Experiment gives CuBr2(H2O)4 (298 K) a formation enthalpy of -317 kcal/mol.
Experiment gives Zn(OH)2 (II, unstable form, 298 K) a formation enthalpy of -153.1 kcal/mol.
Experiment gives UO3(H2O) (ε) a formation enthalpy of -366 kcal/mol.
Experiments find that ZnTe (298 K) has a formation enthalpy of -28.5 kcal/mol.
Experiments find that MnCO3 (precipitated, 298 K) has a formation enthalpy of -212 kcal/mol.
Experiment gives U3O8 (α, orthorhombic, 298 K) a formation enthalpy of -854.4 kcal/mol.
Experiment gives KCNS a formation enthalpy of -49.8 kcal/mol.
Experiment gives LiI(H2O)0.5 (298 K) a formation enthalpy of -103.8 kcal/mol.
Experiment gives Li2CO3 (298 K) a formation enthalpy of -290.8 kcal/mol.
Experiments find that HgS (listed separately from red HgS) has a formation enthalpy of -12.8 kcal/mol.
Experiments find that TlOH (298 K) has a formation enthalpy of -57.44 kcal/mol.
Experiment gives AlCl3 a formation enthalpy of -161.8 kcal/mol.
Experiments find that PuO2 (298 K) has a formation enthalpy of -246 kcal/mol.
Experiments find that H2TeO3 (298 K) has a formation enthalpy of -145 kcal/mol.
Experiments find that Cr(H2O)6Br3 (purple form, 298 K) has a formation enthalpy of -550.4 kcal/mol.
Experiment gives BaS (298 K) a formation enthalpy of -103 kcal/mol.
Experiment gives RbBrO3 (298 K) a formation enthalpy of -81.32 kcal/mol.
Experiment gives FeSi2 (298 K) a formation enthalpy of -18.6 kcal/mol.
Experiments find that Na2Al2Si3O10 (298 K) has a formation enthalpy of -1242 kcal/mol.
Experiments find that Nd(NO3)3(H2O)6 (298 K) has a formation enthalpy of -728.39 kcal/mol.
Experiment gives K2S4 a formation enthalpy of -118.6 kcal/mol.
Experiment gives RbBr (relative to gaseous bromine, 298 K) a formation enthalpy of -99.2 kcal/mol.
Experiments find that LiI (298 K) has a formation enthalpy of -64.8 kcal/mol.
Experiments find that Ca(NO3)2(H2O)3 (298 K) has a formation enthalpy of -439.05 kcal/mol.